ScF3 (film, at 600 nm) was studied experimentally, and its refractive index equals 1.459.
As measured, KIO4 (at 589 nm, in the basal plane, 298 K) is found to have a refractive index of 1.617.
As measured, As2S3 (amorphous, at 10600 nm) is found to have a refractive index of 2.38.
K3Fe(CN)6 (at 687 nm, monoclinic, middle principal value) was studied experimentally, and its refractive index equals 1.5615.
As measured, Ca0.54Mg1.46Si2O6 (at 589 nm, clinopyroxene, greatest principal value) is found to have a refractive index of 1.675.
SrTiO3 (at 1000 nm) was studied experimentally, and its refractive index equals 2.3.
As measured, LiB3O5 (at 1060 nm, middle principal value, 298 K) is found to have a refractive index of 1.5907.
As4S4 (at 671 nm, realgar, least principal value) was studied experimentally, and its refractive index equals 2.46.
As measured, ZnO (at 589 nm, greatest principal value) is found to have a refractive index of 2.02.
As measured, Ca(H2PO4)2(H2O) is found to have a refractive index of 1.5292.
As measured, KH2PO4 (at 546 nm, KDP, along c) is found to have a refractive index of 1.4698.
As measured, Ba(UO2)2(PO4)2(H2O)8 (at 589 nm, uranocircite, greatest principal value) is found to have a refractive index of 1.623.
As measured, PbCr2(OH)4(CO3)2(H2O) (at 589 nm, greatest principal value) is found to have a refractive index of 1.842.
Pb3O4 (at 589 nm, minium, single listed value) was studied experimentally, and its refractive index equals 2.42.
Ca(UO2)2(AsO4)2(H2O)8 (at 589 nm, uranospinite, natural, biaxial 2V 62 deg, water content variable, greatest principal value) was studied experimentally, and its refractive index equals 1.572.
As measured, Ca10Si5O20(H2O)6 (at 589 nm, least principal value) is found to have a refractive index of 1.614.
LiF (at 800 nm) was studied experimentally, and its refractive index equals 1.39.
Cs2Pu(NO3)6 (at 589 nm, greatest principal value) was studied experimentally, and its refractive index equals 1.657.
Al2SiO5 (at 589 nm, kyanite, least principal value) was studied experimentally, and its refractive index equals 1.717.
LiIO3 (at 630 nm, point group 6, in the basal plane) was studied experimentally, and its refractive index equals 1.88.
Si (bulk) was studied experimentally, and its refractive index equals 3.44.
NaCa3(UO2)(CO3)3(SO4)F(H2O)10 (Cmmm, at 589 nm, schröckingerite, natural, Argentina, middle principal value) was studied experimentally, and its refractive index equals 1.543.
As measured, MgAl2O4 (Fd-3m, ceramic, at 407 nm, spinel) is found to have a refractive index of 1.7344.
As measured, Sc2Si2O7 (C2/m, at 589 nm, thortveitite, greatest principal value) is found to have a refractive index of 1.809.